When In0.5Ga0.5P (CuPt-ordered, ordered group III sublattice, approximate) is measured, the band gap is 1.78 eV.
Researchers measured GaAs and found that its band gap is 1.41 eV.
Researchers measured Sb2Se3 (orthorhombic, approximate, 0 K) and found that its band gap is 1.2 eV.
When BN (P63/mmc, hexagonal) is measured, the band gap is 5.6 eV.
Researchers measured PbBi4Te7 and found that its band gap is 0.2 eV.
Researchers measured ZnS (free-standing bulk, direct at zone centre) and found that its band gap is 3.76 eV.
When CdSe (hexagonal, direct) is measured, the band gap is 1.72 eV.
When HgI2 is measured, the band gap is 2.35 eV.
When CuGe2P3 (298 K) is measured, the band gap is 0.9 eV.
Researchers measured NaCl (Fm-3m, NaCl structure) and found that its band gap is 8.6 eV.
When Na2ZnSn2Se6 (orthorhombic) is measured, the band gap is 2.05 eV.
Researchers measured CuInS2 (I-42d, film, chalcopyrite, solar cell absorber layer) and found that its band gap is 1.5 eV.